Laboratory data

Experiments find that Bi (approximate value) has a Debye temperature of 120 K. Experiments find that Yb (α, calorimetric, 0 K) has a Debye temperature of 118 K. Experiment gives Si (for T near half the Debye temperature, calorimetric) a Debye temperature of 630 K. Experiments find that NaBr (from measurements near half the Debye temperature) has a Debye temperature of 238 K. Experiment gives Si (Fd-3m, diamond type, high-temperature value, at T near Debye temperature, calorimetric) a Debye temperature of 660 K. Experiments find that Ba8Al16Ge30 (flux-grown, diffraction) has a Debye temperature of 293 K. Experiments find that Au (from data above 12 K, calorimetric) has a Debye temperature of 163 K. Experiment gives Sb (elastic) a Debye temperature of 187 K. Experiments find that Rh (low-temperature limit where available, calorimetric) has a Debye temperature of 480 K.